Task: give the experimental result for Rh4Sc5Si10 (Sc5Co4Si10 type).
Answer: superconducting temperature 8.54 K